Measured properties

When InVO4 (Cmcm, orthorhombic, approximate, InO6 octahedron, for In-O) is measured, the bond length is 2.2 Å.
Researchers measured S (within S8 ring, for S-S) and found that its bond length is 2.1 Å.
Researchers measured U2N2Te (I4/mmm, (Na0.25Bi0.75)2O2Cl type, for U-N) and found that its bond length is 2.3 Å.
When Cu2Sb (P4/nmm, Cu2Sb type, for Cu-Cu) is measured, the bond length is 2.6 Å.
Researchers measured Cd(OH)2 (CdX2 type, for Cd-O) and found that its bond length is 2.3 Å.
Researchers measured ScB2 (AlB2 type, for B-B) and found that its bond length is 1.8 Å.
When Ca5Si6O16(OH)2 (clinotobermorite 9 A, MDO2 polytype, average over Ca-O polyhedra, refined structure, for Ca-O) is measured, the bond length is 2.5 Å.
When Ce0.99Co4Sb9.65Ge2.51 (polycrystal, filled skutterudite, guest to mixed Sb/Ge site, for Ce-Sb) is measured, the bond length is 3.4 Å.